## Na (approximate value)
Measured results
work function: 2.8 eV

## V (Im-3m, bcc)
Measured results
work function: 4.3 eV